Experimental results

TlO1.54 (Ia-3, cubic, D5_3 type) | measured | density 9.96 g/cm³
Pt0.7976Ir0.2024 (polycrystal, annealed) | measured | density 21.63 g/cm³
Na (293 K) | measured | density 1 g/cm³
(Ni(OH)2)4NiO(OH) (powder, rhombohedral, C19 (CdCl2) related, recalculated from X-ray data) | measured | density 3.04 g/cm³
Al2SiO4F2 (topaz, natural gem, from specific gravity) | measured | density 3.53 g/cm³
SiO2 (P42/mnm, stishovite) | measured | density 4.288 g/cm³
P (α white) | measured | density 1.828 g/cm³
H2O (ordinary ice, tridymite-like, 273 K) | measured | density 0.917 g/cm³
PbSe (Fm-3m, clausthalite, given as specific gravity, natural mineral) | measured | density 8.08 g/cm³
(NH4)2OsCl6 (298 K) | measured | density 2.93 g/cm³
CaMgSi2O6 (C2/c, diopside, specific gravity, natural gem mineral) | measured | density 3.29 g/cm³
PbS | measured | density 7.7 g/cm³
Nb (Im-3m, polycrystal, bcc) | measured | density 8.507 g/cm³
Cu2MgSnSe4 (polycrystal, tetragonal, directly measured) | measured | density 5.188 g/cm³
Na2ZrSi6O12(OH)6 (Pbcn, hydroterskite, natural crystal, Zr site partly Ti, Fe, Nb; Na-deficient) | measured | density 2.57 g/cm³
CrI2 (monoclinic) | measured | density 5.196 g/cm³
BaZrO3 (Pm-3m, cubic perovskite, theoretical density) | measured | density 6.23 g/cm³
VO (Fm-3m, rock-salt, X-ray density, ignoring the lattice vacancies) | measured | density 6.5 g/cm³
TaAl3 (tetragonal, theoretical density) | measured | density 6.74 g/cm³
PaCl5 | measured | density 3.74 g/cm³
MgTiO3 | measured | density 3.85 g/cm³
Ga2S3 (monoclinic) | measured | density 3.77 g/cm³
Pb3SeO5 (plumboselite, orthorhombic, calculated from X-ray cell) | measured | density 7.952 g/cm³
B2.89Si (R-3m, B4C type) | measured | density 2.44 g/cm³